Measured properties

As measured, MnGeO3 (orthopyroxene (enstatite type)) is found to have a unit cell of c = 5.437 Å.
NpN (cubic) was studied experimentally, and its unit cell equals a = 4.887 Å.
Ba(Sm0.5Ta0.5)O3 (perovskite) was studied experimentally, and its unit cell equals a = 8.519 Å.
UB2 (P6/mmm, AlB2 type) was studied experimentally, and its unit cell equals a = 3.14 Å, c = 4 Å.
As measured, NH4Br (P4/nmm, γ, PH4I type (B10), below about -40 C) is found to have a unit cell of a = 5.7 Å, c = 4 Å.
TlGaGeS4 (orthorhombic) was studied experimentally, and its unit cell equals b = 7.103 Å, c = 11.519 Å.
As measured, Sm2Fe15Ti2 (powder, rhombohedral 2:17 type, annealed, nominal alloy composition, minor alpha-Fe present) is found to have a unit cell of a = 8.661 Å, c = 12.603 Å.
GdI3 (R-3, BiI3 type) was studied experimentally, and its unit cell equals a = 7.539 Å, c = 20.83 Å.
As measured, Ag0.917Sn0.083 (291 K) is found to have a unit cell of a = 4.113 Å.
Tl1.94Ba2Ca2.06Cu3O10 (I4/mmm, Tl2223) was studied experimentally, and its unit cell equals a = 3.85 Å, c = 35.88 Å.
KCNO (tetragonal, near KHF2 type, subcell, true cell probably doubled) was studied experimentally, and its unit cell equals a = 6.07 Å, c = 7.03 Å.
As measured, Pb5S2I6 (monoclinic) is found to have a unit cell of b = 4.437 Å.
Hg4GeS6 (low-temperature monoclinic) was studied experimentally, and its unit cell equals b = 7.171 Å.
As measured, Fe (bcc) is found to have a unit cell of a = 2.863 Å.
KCo(H2O)2BP2O8(H2O)0.48 (hexagonal) was studied experimentally, and its unit cell equals a = 9.523 Å, c = 15.633 Å.
CsCN (Pm-3m, B2) was studied experimentally, and its unit cell equals a = 4.239 Å.
As measured, Cu0.5Al2.5S4 (spinel) is found to have a unit cell of a = 9.856 Å.
As measured, SiC (R3m, carborundum I (B7)) is found to have a unit cell of a = 3.101 Å, c = 38.03 Å.
Ba3Ti2MnO9 (P63mc, 6H perovskite) was studied experimentally, and its unit cell equals a = 5.688 Å.
As measured, KGaGe1.37Sn0.63S6 (tetragonal) is found to have a unit cell of a = 6.872 Å, c = 22.632 Å.
MnO2 (P42/mnm, pyrolusite) was studied experimentally, and its unit cell equals a = 4.42 Å.
ZnO (film, hexagonal, Al-doped, about 2% Al2O3, sputtered at room temperature) was studied experimentally, and its unit cell equals a = 3.261 Å, c = 5.203 Å.
Li3Hg (Fm-3m, BiF3 type) was studied experimentally, and its unit cell equals a = 6.597 Å.
Ba2NaNpO6 (cubic ordered perovskite) was studied experimentally, and its unit cell equals a = 8.59 Å.
CoTl4(P3O9)2 was studied experimentally, and its unit cell equals a = 7.22 Å, c = 19.62 Å.
As measured, Na2CaZrSi2O7F2 (burpalite) is found to have a unit cell of a = 10.117 Å, b = 10.445 Å, c = 7.255 Å.
Ba3NiTa2O9 (P-3m1, 1:2 ordered hexagonal perovskite) was studied experimentally, and its unit cell equals a = 5.755 Å, c = 7.075 Å.
Th(NH)2 (R-3m, Th(NH)2 type, trigonal) was studied experimentally, and its unit cell equals a = 3.95 Å, c = 27.58 Å.
As measured, CuMnSb (F-43m, C1_b (half-Heusler)) is found to have a unit cell of a = 6.1 Å.
As measured, AgCl (298 K) is found to have a unit cell of a = 5.55 Å.
As measured, ReI (powder, simple cubic) is found to have a unit cell of a = 9.33 Å.
As measured, RbAl11O17 (beta alumina, ideal formula; beta alumina normally has excess cation) is found to have a unit cell of a = 5.597 Å, c = 22.88 Å.